Experimental results

As measured, Hf is found to have a thermal conductivity of 23.4 W/(m K).

As measured, Cu (473 K) is found to have a thermal conductivity of 390 W/(m K).

C (graphite, pyrolytic graphite, in the basal plane, 298 K) was studied experimentally, and its thermal conductivity equals 544 W/(m K).

TiN (Fm-3m, NaCl type) was studied experimentally, and its thermal conductivity equals 12.6 W/(m K).

Pb (99.9+ purity, 298 K) was studied experimentally, and its thermal conductivity equals 33 W/(m K).

Mo (smoothed by polynomial fit, 298 K) was studied experimentally, and its thermal conductivity equals 138.31 W/(m K).

H2 (solid, solid para-H2 with 0.5% ortho, 6 K) was studied experimentally, and its thermal conductivity equals 30 W/(m K).

CaCO3 (calcite) was studied experimentally, and its thermal conductivity equals 3.6 W/(m K).